- Al (Fm-3m, fcc): melting point (experimental) 933.61 K
- SiCl4: melting point (experimental) 203.4 K